Experiments find that MnGa2O4 (Fd-3m, spinel, tetrahedral-site term of two-term Curie-Weiss fit) has a Curie-Weiss temperature of -128 K.

Experiment gives UOSe (P4/nmm, PbFCl type, Curie-Weiss fit below 300 K transition) a Curie-Weiss temperature of -10 K.

Experiment gives Ho (P63/mmc, hcp, in the basal plane) a Curie-Weiss temperature of 88 K.

Experiments find that USnRh (P-62m, Fe2P type) has a Curie-Weiss temperature of 20 K.